According to lab measurements, Na0.56Ca0.44Al1.44Si2.56O8 (plagioclase, 300 K) has a volume thermal expansion coefficient of 10.6 10⁻⁶/K.
In the laboratory, K2CO3 (mean over range, 90 to 195 K) shows a volume thermal expansion coefficient of 90 10⁻⁶/K.